Reported measurements

When FePSe3 (R3, FePSe3 type) is measured, the unit cell is a = 6.26 Å.
Researchers measured GdSi (FeB type) and found that its unit cell is a = 8 Å, b = 3.86 Å, c = 5.72 Å.
When Rh2P (Fm-3m, fluorite) is measured, the unit cell is a = 5.5 Å.
When KAuBr4(H2O)2 (H4_19 type) is measured, the unit cell is a = 9.51 Å, b = 11.93 Å, c = 8.46 Å.